[lab-measured] CeIrSi3 (I4mm, BaNiSn3 type, along [001]): Curie-Weiss temperature = -109 K
[lab-measured] GdFe4As12 (Im-3, filled skutterudite): Curie-Weiss temperature = 23 K
[lab-measured] Co (Fm-3m, fcc): Curie-Weiss temperature = 1415 K
[lab-measured] ReCl5 (fit below 150 K): Curie-Weiss temperature = -164 K
[lab-measured] Er (P63/mmc, hcp, along a): Curie-Weiss temperature = 32.5 K
[lab-measured] GdN (Fm-3m, NaCl type): Curie-Weiss temperature = 69 K
[lab-measured] NdRh2Si2: Curie-Weiss temperature = 7 K
[lab-measured] YbNiSn: Curie-Weiss temperature = -65 K
[lab-measured] Mn(NH3)2(CN)2: Curie-Weiss temperature = -30 K
[lab-measured] PrRu2Si2: Curie-Weiss temperature = 46 K
[lab-measured] ErNiSi (Pnma, TiNiSi type): Curie-Weiss temperature = 5 K
[lab-measured] Pd0.9465Mn0.0535 (polycrystal, fit up to 40 K): Curie-Weiss temperature = 2.5 K
[lab-measured] MnTe (hexagonal): Curie-Weiss temperature = -584 K
[lab-measured] PrRh4P8Ge4 (Im-3, filled skutterudite, fitted over 100-200 K): Curie-Weiss temperature = -11.95 K
[lab-measured] CuClCa2NaNb4O13 (I4/mmm): Curie-Weiss temperature = 22.4 K
[lab-measured] Dy2Mn2O7 (Fd-3m, pyrochlore): Curie-Weiss temperature = 41.5 K
[lab-measured] TbRu2Ge2: Curie-Weiss temperature = -3 K
[lab-measured] CePt4Ge12 (Im-3, filled skutterudite, Curie-Weiss fit above 200 K): Curie-Weiss temperature = -62 K
[lab-measured] Dy2O2S (P-3m1): Curie-Weiss temperature = -14.8 K
[lab-measured] CePd2Si2: Curie-Weiss temperature = -57 K
[lab-measured] KCrF4 (polycrystal, α, Curie-Weiss fit above 250 K): Curie-Weiss temperature = -75 K
[lab-measured] Er2PtSi3 (Fddd, polycrystal, Ba2LiSi3 type, Curie-Weiss fit above about 20 K): Curie-Weiss temperature = 3.3 K
[lab-measured] Dy3Ni7B2 (P63/mmc): Curie-Weiss temperature = 22.9 K
[lab-measured] ErBa2Cu3O7 (oxygen deficiency delta unspecified; Curie-Weiss fit): Curie-Weiss temperature = -12 K
[lab-measured] UGeS (P4/nmm, powder, PbFCl type, susceptibility deviates from Curie-Weiss law): Curie-Weiss temperature = 77 K
[lab-measured] Bi0.5Sr0.4Pb0.1Fe0.5Cr0.25Nb0.25O3 (ceramic, double perovskite, depends on preparation): Curie-Weiss temperature = 462 K
[lab-measured] Er2Mn2O7 (P2/m, polycrystal, monoclinic, at 0.05 T): Curie-Weiss temperature = -24.05 K
[lab-measured] EuOs4Sb12 (filled skutterudite): Curie-Weiss temperature = 8 K
[lab-measured] MnS (β, cubic): Curie-Weiss temperature = -982 K
[lab-measured] RhMn0.55Sb0.45 (P4/mmm, L1_0): Curie-Weiss temperature = 286 K
[lab-measured] TlFe4Sb12 (filled skutterudite): Curie-Weiss temperature = 88.3 K
[lab-measured] Tb (α, fit 275-375 K): Curie-Weiss temperature = 237 K